Task: give the experimental result for Cu2HgI4 (α, disordered zincblende type).
Answer: unit cell a = 6.115 Å

Q: What unit cell has been measured for K3Na(SO4)2 (P-3m1, glaserite)?
A: a = 5.68 Å, c = 7.309 Å.

Q: What unit cell has been measured for CdPr2S4 (I-43d, Th3P4 type)?
A: a = 8.66 Å.

Q: What unit cell has been measured for Mn5H2(PO4)4(H2O)4 (hureaulite)?
A: b = 9.12 Å, c = 9.5 Å.

Task: give the experimental result for Ca5(PO4)3Cl (monoclinic chlorapatite, P2_1/b setting, gamma = 120 deg, b = 2a).
Answer: unit cell a = 9.628 Å, c = 6.764 Å

Q: What unit cell has been measured for BaTi4O9 (orthorhombic)?
A: a = 14.53 Å, b = 3.797 Å, c = 6.294 Å.

Q: What unit cell has been measured for Y(OH)3 (hexagonal)?
A: a = 6.261 Å, c = 3.544 Å.

Task: give the experimental result for Yb4NiB13 (P4/mnc, 298 K).
Answer: unit cell c = 7.379 Å

Q: What unit cell has been measured for GdAlO3 (orthorhombic)?
A: a = 5.25 Å, b = 5.302 Å, c = 7.447 Å.

Task: give the experimental result for Pd4Si (cubic).
Answer: unit cell a = 4 Å

Q: What unit cell has been measured for La2Mg17 (hexagonal)?
A: a = 10.36 Å, c = 10.24 Å.

Task: give the experimental result for BaTaS3 (P63/mmc, hexagonal, BaVS3 type).
Answer: unit cell a = 6.846 Å, c = 5.744 Å

Q: What unit cell has been measured for BaI2(H2O)6 (P-3)?
A: a = 8.9 Å, c = 4.6 Å.

Task: give the experimental result for Mg1.25Mn0.75ZnSiO4(OH)2 (gerstmannite).
Answer: unit cell a = 8.185 Å, b = 18.65 Å, c = 6.256 Å

Task: give the experimental result for K2ZrSi6O15 (dalyite).
Answer: unit cell b = 7.73 Å

Task: give the experimental result for Be (cph).
Answer: unit cell a = 2.27 Å

Q: What unit cell has been measured for EuTe (Fm-3m, rock salt, bulk)?
A: a = 6.598 Å.

Task: give the experimental result for PuP (Fm-3m, NaCl type).
Answer: unit cell a = 5.644 Å

Task: give the experimental result for Mg3Nd (Fm-3m, β1, fcc, precipitate in Mg alloy).
Answer: unit cell a = 7.4 Å

Q: What unit cell has been measured for PrO1.80 (fcc)?
A: a = 5.482 Å.

Q: What unit cell has been measured for NdCoO3 (powder, pseudocubic perovskite, doubled pseudocubic cell, nominal oxygen content)?
A: a = 7.548 Å.

Q: What unit cell has been measured for NH4IO3 (II, orthorhombic, 356 K)?
A: a = 6.426 Å, b = 9.104 Å, c = 6.466 Å.

Task: give the experimental result for Hg3O2CrO4 (P3121).
Answer: unit cell a = 7.132 Å, c = 10.019 Å

Task: give the experimental result for SrAl4 (I4/mmm, BaAl4 type).
Answer: unit cell a = 4.462 Å